AlN (P63mc, wurtzite, 298 K) | experimental | band gap 6.3 eV
CdTe (extrapolated to 0 K, 0 K) | experimental | band gap 1.6 eV